Laboratory data

ZrW2 (Fd-3m, C15 MgCu2 type, incongruent) by measurement -> melting point 2175 °C
DyCl3(H2O)6 by measurement -> melting point 157 °C
SiAs2 (incongruent (peritectic)) by measurement -> melting point 944 °C
Ni0.473Se0.527 (broad liquidus maximum of the NiSe phase, at 52.7 at.% Se) by measurement -> melting point 980 °C
TiCl2 by measurement -> melting point 1035 °C
RbOH by measurement -> melting point 382 °C
LiNH2 by measurement -> melting point 380 °C
La3Ga5SiO14 (langasite) by measurement -> melting point 1473 °C
Mn (δ (bcc)) by measurement -> melting point 1244 °C
Sm (γ) by measurement -> melting point 1072 °C
PbSO4 (salt dissociates near melting) by measurement -> melting point 1080 °C
RbCoBr3 (P63/mmc, CsNiCl3 type, approximate, within 10 C) by measurement -> melting point 375 °C
VC0.75 (congruent, 43 at.% C) by measurement -> melting point 2648 °C
K2S4 by measurement -> melting point 144 °C
HAuBr4(H2O)5 by measurement -> melting point 27 °C
Ti (commercially pure) by measurement -> melting point 1668 °C